formula	defect level above the valence band (measured) [eV]
Si (acceptor, for Ga, 77 K)	0.075
CdSe (wurtzite, deep donor, Fe2+ (3d6) on Cd site, for Fe, 80 to 300 K)	0.63
Si (acceptor, optical, half-value wavelength of photoresponse, for B)	0.045
InN (acceptor, for Mg)	0.06
Hg0.61Cd0.39Te (hole trap related to Cu, p-type, for Cu)	0.15
Si (for Co)	0.45
Si (hole trap, seen in n-type Si, for FeH pair (interstitial Fe + H))	0.31
GaP (F-43m, zincblende, acceptor, muonium, for Mu)	0.82
NiO (film, acceptor, first ionization (0/-1), sputtered film, for Ni vacancy)	0.35
ZnSe (acceptor (-/0), substitutional on cation site, for Cr)	2.26
Si (interstitial Fe at second-neighbour site, metastable, for Fe-Ga pair)	0.14
Ge (substitutional triple acceptor, (-/2-) level, for Cu)	0.33